Experiments find that FeHf2 (Fd-3m, NiTi2 type) has a unit cell of a = 12.053 Å.
Experiments find that Pb2Sb2S5 (orthorhombic) has a unit cell of b = 19.783 Å.
Experiment gives FeSO4(H2O) (powder, szomolnokite, 57Fe-enriched, 298 K) a unit cell of a = 7.09 Å, b = 7.55 Å, c = 7.78 Å.
Experiment gives K6C60 (bcc) a unit cell of a = 11.39 Å.
Experiments find that MoB2 (hexagonal) has a unit cell of a = 3.06 Å.
Experiments find that K2Na6Fe7O2(SO4)12(H2O)18 (P3, metavoltine) has a unit cell of a = 9.575 Å, c = 18.17 Å.
Experiment gives Ni2MnGa (Fm-3m, L21, 293 K) a unit cell of a = 5.827 Å.
Experiment gives Na2ZrSi3O9(H2O)2 (gaidonnayite) a unit cell of a = 11.74 Å, b = 12.82 Å, c = 6.691 Å.